Experiments find that Cu3Sn (D0_a) has a unit cell of c = 4.74 Å. Experiment gives Ti5Sb3 (orthorhombic oP32) a unit cell of b = 8.35 Å. Experiment gives SbSeBr (orthorhombic, paraelectric, Pnam setting) a unit cell of a = 8.3 Å, b = 10.2 Å, c = 4 Å. Experiments find that ScGaSi2O7 has a unit cell of a = 6.47 Å, b = 8.27 Å, c = 4.66 Å. Experiment gives USb2 (P4/nmm, anti-Cu2Sb type) a unit cell of a = 4.27 Å, c = 8.75 Å. Experiments find that Li2MgBr4 (orthorhombic, Mn2SnS4 type) has a unit cell of a = 7.78 Å, b = 11.04 Å, c = 3.87 Å. Experiment gives Mg1.58Fe0.37Ca0.05Si2O6 (orthopyroxene) a unit cell of a = 18.25 Å, b = 8.83 Å, c = 5.19 Å. Experiments find that Cu0.5Fe1.1Rh1.4S4 (spinel) has a unit cell of a = 9.81 Å. Experiments find that Lu6Co2Ga (Ho6Co2Ga type) has a unit cell of a = 9.2 Å, b = 9.15 Å, c = 9.66 Å. Experiment gives NbN (δ, cubic) a unit cell of a = 4.38 Å. Experiments find that Eu0.5Sr0.5Nb4O11 (tetragonal) has a unit cell of a = 52.6 Å, c = 7.65 Å. Experiments find that MgGd (Pm-3m, CsCl type) has a unit cell of a = 3.82 Å. Experiments find that CuCl2(H2O)2 (C45) has a unit cell of a = 7.39 Å, b = 8.05 Å, c = 3.73 Å. Experiment gives Si (Fd-3m, diamond) a unit cell of a = 5.42 Å. Experiments find that Fe5.25Ni3.75S8 (pentlandite, cubic) has a unit cell of a = 10.2 Å. Experiment gives Nb5Ga13 (Nb5Ga13 type (oC36)) a unit cell of a = 3.78 Å, b = 3.78 Å, c = 40.1 Å.